Experimental results

Q: What superconducting temperature has been measured for Tl2Ba2CaCu2O8 (film, Tl-2212, spray pyrolysed film)?
A: 102 K.

Q: What superconducting temperature has been measured for Ir4Sc5Si10?
A: 8.46 K.